Experimental results

formula	extinction coefficient (measured)
Be (at 688.8 nm, 298 K)	3.2
Cu (at 600 nm, bulk sample, 298 K)	3.4
Ge (at 17540 nm)	0.00021
Ag (film, at 1500 nm, evaporated)	9
Cu (film, at 600 nm)	3
Li (at 488 nm)	2.1
Rh (film, at 650 nm)	5.6
Pd2Si (at 590.4 nm, hexagonal, in the basal plane)	3
As40S15Se45 (amorphous, film, at 632.8 nm, after halogen lamp exposure)	0.043
TiO2 (film, at 640 nm, 280 nm thick, substrate at 100 C)	0.002
Al (at 563.5 nm)	6.8
MoN (film, at 632.8 nm)	2.9